## Yb (850 K)
Experimental results
linear thermal expansion coefficient: 33.7 10⁻⁶/K

## Si (293 to 473 K)
Experimental results
linear thermal expansion coefficient: 2.7 10⁻⁶/K

## Sm2S3 (I-43d, γ, Th3P4-defect structure)
Experimental results
linear thermal expansion coefficient: 11.4 10⁻⁶/K

## Cr (523 to 753 K)
Experimental results
linear thermal expansion coefficient: 10.6 10⁻⁶/K

## Cu (300 K)
Experimental results
linear thermal expansion coefficient: 16.71 10⁻⁶/K

## Sn (β (tetragonal))
Experimental results
linear thermal expansion coefficient: 23 10⁻⁶/K

## Si (Fd-3m, diamond, 291 to 1273 K)
Experimental results
linear thermal expansion coefficient: 3.72 10⁻⁶/K

## ZrO2 (ceramic, substantially pure body, 298 to 1273 K)
Experimental results
linear thermal expansion coefficient: 7.98 10⁻⁶/K

## BeAl2O4 (chrysoberyl, along c, 273 to 373 K)
Experimental results
linear thermal expansion coefficient: 5.2 10⁻⁶/K

## CaF2 (cubic, 298 to 1273 K)
Experimental results
linear thermal expansion coefficient: 25 10⁻⁶/K

## Al2O3 (ceramic, α, sintered, near theoretical density)
Experimental results
linear thermal expansion coefficient: 7.1 10⁻⁶/K

## YAlO3 (orthorhombic perovskite, along a)
Experimental results
linear thermal expansion coefficient: 4.2 10⁻⁶/K

## SiC
Experimental results
linear thermal expansion coefficient: 4.3 10⁻⁶/K

## LiNbO3 (R3c, along a)
Experimental results
linear thermal expansion coefficient: 15.4 10⁻⁶/K

## Ti (α, commercially pure)
Experimental results
linear thermal expansion coefficient: 9.5 10⁻⁶/K

## S (273 K)
Experimental results
linear thermal expansion coefficient: 63 10⁻⁶/K

## Si2N2O (ceramic, 298 to 1273 K)
Experimental results
linear thermal expansion coefficient: 4.3 10⁻⁶/K

## YBa2Cu3O7 (approximate, in the basal plane, 100 K)
Experimental results
linear thermal expansion coefficient: 4 10⁻⁶/K

## SiO2 (polycrystal, high quartz (β), high-quartz range, above 573 C inversion, along a)
Experimental results
linear thermal expansion coefficient: -0.38 10⁻⁶/K

## InP (F-43m, zincblende, 300 K)
Experimental results
linear thermal expansion coefficient: 4.7 10⁻⁶/K

## Al3Fe (293 K)
Experimental results
linear thermal expansion coefficient: 11.4 10⁻⁶/K

## CaMg0.7Al0.6Si1.7O6 (clinopyroxene, mean from room temperature, along c)
Experimental results
linear thermal expansion coefficient: 7.6 10⁻⁶/K

## Al (mean, 99.99% Al, 283 to 333 K)
Experimental results
linear thermal expansion coefficient: 23.03 10⁻⁶/K

## SiB6 (293 to 1273 K)
Experimental results
linear thermal expansion coefficient: 5.1 10⁻⁶/K

## SiC (6H)
Experimental results
linear thermal expansion coefficient: 3.3 10⁻⁶/K

## Er (polycrystal, recommended values, 100 K)
Experimental results
linear thermal expansion coefficient: 8.2 10⁻⁶/K

## Zn (in the basal plane, 293 K)
Experimental results
linear thermal expansion coefficient: 12.6 10⁻⁶/K

## Al2TiO5 (orthorhombic, along a)
Experimental results
linear thermal expansion coefficient: 11.8 10⁻⁶/K

## Pd
Experimental results
linear thermal expansion coefficient: 11.88 10⁻⁶/K

## Al2O3 (α, in the basal plane, 293 K)
Experimental results
linear thermal expansion coefficient: 5.06 10⁻⁶/K

## C (graphite, highly oriented pyrolytic graphite, along c, 100 K)
Experimental results
linear thermal expansion coefficient: 15.4 10⁻⁶/K

## LiF (Fm-3m, NaCl type)
Experimental results
linear thermal expansion coefficient: 34 10⁻⁶/K